Values from experiment

[lab-measured] LaB6 (polycrystal, effective work function, mean over surface, 1373 K): work function = 2.92 eV
[lab-measured] W (from T^2 emission formula): work function = 4.48 eV